Bandgap
- YMo₆S₈: 0 eV
- Y₃Pt₄Ge₁₃: 0 eV